Laboratory data

By experiment, one obtains for KClO3 (298 K) a formation enthalpy of -391.2 kJ/mol.

Measurements on RbClO3 (R3m, 298 K) yield a formation enthalpy of -392.3 kJ/mol.

Measurements on K2S (cubic, 298 K) yield a formation enthalpy of -376.6 kJ/mol.

Measurements on GaBr3NH3 (298 K) yield a formation enthalpy of -565.7 kJ/mol.

By experiment, one obtains for BeO (P63mc, wurtzite, 298 K) a formation enthalpy of -609.6 kJ/mol.

By experiment, one obtains for LaS (298 K) a formation enthalpy of -456 kJ/mol.

Measurements on SrSO4 (298 K) yield a formation enthalpy of -1444.7 kJ/mol.

Measurements on HBO2 (III, orthorhombic, 298 K) yield a formation enthalpy of -797.5 kJ/mol.

Measurements on Gd2O3 yield a formation enthalpy of -1820 kJ/mol.

By experiment, one obtains for UO3 (gamma, 298.15 K) a formation enthalpy of -1223.8 kJ/mol.

Measurements on Ca(VO3)2 (298 K) yield a formation enthalpy of -2329.3 kJ/mol.

By experiment, one obtains for CaH2 (298 K) a formation enthalpy of -177 kJ/mol.

By experiment, one obtains for SrF2 (298 K) a formation enthalpy of -1217.7 kJ/mol.

By experiment, one obtains for ZnI2 (CdI2 type) a formation enthalpy of -208 kJ/mol.

Measurements on Fe4N (P-43m, cubic, 298 K) yield a formation enthalpy of -11.1 kJ/mol.

Measurements on B2O3 (298 K) yield a formation enthalpy of -1278.6 kJ/mol.

By experiment, one obtains for Zn3As2 (298.15 K) a formation enthalpy of -133.89 kJ/mol.

By experiment, one obtains for ZrSi a formation enthalpy of -149.5 kJ/mol.

Measurements on TiO2 (nonstoichiometric compound, 298 K) yield a formation enthalpy of -943.5 kJ/mol.

By experiment, one obtains for AgI (298 K) a formation enthalpy of -63.2 kJ/mol.

Measurements on KH (standard heat of formation, 298 K) yield a formation enthalpy of -57.8 kJ/mol.

By experiment, one obtains for Ag2O (298.15 K) a formation enthalpy of -31.1 kJ/mol.

By experiment, one obtains for FeS (pyrrhotite, idealized FeS composition, 298 K) a formation enthalpy of -100 kJ/mol.

By experiment, one obtains for BaSeO4 (298 K) a formation enthalpy of -1144 kJ/mol.

By experiment, one obtains for VO (298 K) a formation enthalpy of -440 kJ/mol.

By experiment, one obtains for UOFOH(H2O)0.5 (298.15 K) a formation enthalpy of -1576.1 kJ/mol.

By experiment, one obtains for FeAl2 (298 K) a formation enthalpy of -81.59 kJ/mol.

By experiment, one obtains for KHCO3 (298 K) a formation enthalpy of -963.2 kJ/mol.

By experiment, one obtains for Al2O3 a formation enthalpy of -1600 kJ/mol.

By experiment, one obtains for Er(NO3)3(H2O)4 (tetrahydrate) a formation enthalpy of -2429.6 kJ/mol.

Measurements on MnCl2(H2O)4 (monoclinic) yield a formation enthalpy of -1687.4 kJ/mol.

Measurements on C70 (fullerene, 298 K) yield a formation enthalpy of 2555 kJ/mol.